Values from experiment

Dy2S3 (γ, for Dy, 298 K) by measurement -> effective paramagnetic moment 10.6 μB
TbFe4P12 (Im-3, filled skutterudite, per formula unit, one rare-earth atom, for Tb) by measurement -> effective paramagnetic moment 9.48 μB
NpO2 (paramagnetic moment from susceptibility, for Np) by measurement -> effective paramagnetic moment 3 μB
GdOs4P12 (Im-3, filled skutterudite, per formula unit, one rare-earth atom, for Gd) by measurement -> effective paramagnetic moment 8.54 μB
Tm2Co7B3 (for Co) by measurement -> effective paramagnetic moment 2.31 μB
DyNiSn (Pnma, TiNiSi type, for Dy) by measurement -> effective paramagnetic moment 11.06 μB
YBa2Cu3O6.75 (polycrystal, orthorhombic, fit includes temperature-independent susceptibility, for Cu) by measurement -> effective paramagnetic moment 0.3 μB
Nd2O3 (for Nd, 293 K) by measurement -> effective paramagnetic moment 3.79 μB
Tm (for Tm, 60 to 300 K) by measurement -> effective paramagnetic moment 7.61 μB
MoOCl3 (for Mo, 298 K) by measurement -> effective paramagnetic moment 1.62 μB
Cs3CoCl5 (corrected for diamagnetism and TIP, Curie-Weiss, for Co, 294.8 K) by measurement -> effective paramagnetic moment 4.5 μB
TbNi2B2C (for Tb, along c, 20 to 300 K) by measurement -> effective paramagnetic moment 9.9 μB
NdNi2As2 (for Nd) by measurement -> effective paramagnetic moment 3.52 μB
CeRhGe (Pnma, TiNiSi type, for Ce) by measurement -> effective paramagnetic moment 2.3 μB
CsCuCl3 (for Cu, 300 K) by measurement -> effective paramagnetic moment 1.95 μB
TbAs (Fm-3m, for Tb) by measurement -> effective paramagnetic moment 9.7 μB
Er (P63/mmc, hcp, for Er, 298 K) by measurement -> effective paramagnetic moment 9.9 μB
K2VF6 (for V) by measurement -> effective paramagnetic moment 1.76 μB
LaAlO3 (perovskite, dilute Ti on Al site, extrapolated to zero Ti content, much Ti(IV) suspected, for Ti) by measurement -> effective paramagnetic moment 0.86 μB
Gd2(SO4)3(H2O)8 (for Gd) by measurement -> effective paramagnetic moment 8.06 μB
Ti10O19 (average per Ti atom, above the transition up to 500 K, temperature-independent term subtracted, for Ti) by measurement -> effective paramagnetic moment 0.738 μB
UGeS (P4/nmm, powder, PbFCl type, susceptibility deviates from Curie-Weiss law, for U) by measurement -> effective paramagnetic moment 2.6 μB
ErMn6Sn6 (for Mn) by measurement -> effective paramagnetic moment 3.52 μB
CeB6 (for Ce) by measurement -> effective paramagnetic moment 2.5 μB
Cr0.978Co0.022 (Curie-Weiss fit after subtracting Cr matrix susceptibility, for Co, 348 to 520 K) by measurement -> effective paramagnetic moment 3.5 μB
GdMnB4 (Pbam, Curie-Weiss fit above 77 K, for Gd) by measurement -> effective paramagnetic moment 7.5 μB
CeRh4Sb8Sn4 (Im-3, filled skutterudite, for Ce, 100 to 200 K) by measurement -> effective paramagnetic moment 2.53 μB
Pb0.92Mn0.08Se (Curie-Weiss fit 300-650 K, for Mn) by measurement -> effective paramagnetic moment 4.9 μB
YbAu3 (for Yb) by measurement -> effective paramagnetic moment 4.5 μB
K3Mn(CN)6 (for Mn, 300 K) by measurement -> effective paramagnetic moment 3.2 μB
USb2 (P4/nmm, Cu2Sb type, for U) by measurement -> effective paramagnetic moment 3.04 μB
Fe2(SO4)3 (for Fe, 300 to 900 K) by measurement -> effective paramagnetic moment 5.8 μB